Researchers measured ZnTe (at 632.8 nm) and found that its refractive index is 3.
Researchers measured Mg2Si2O6 (Pbca, at 589 nm, enstatite (orthopyroxene), pure end-member, greatest principal value) and found that its refractive index is 1.7.
Researchers measured Gd2GeO5 and found that its refractive index is 1.9.
When ZnS (at 589.3 nm, birefringent uniaxial crystal, along c) is measured, the refractive index is 2.4.
Researchers measured Ti (film, at 532 nm, 298 K) and found that its refractive index is 1.9.
When Cu2SO5 (C2/m, at 589 nm, dolerophanite, least principal value) is measured, the refractive index is 1.7.
When MgAl2O4 (n_infinity, electronic long-wavelength limit) is measured, the refractive index is 1.7.
When ZnTe (mean value over transmission range from 0.57 um) is measured, the refractive index is 2.7.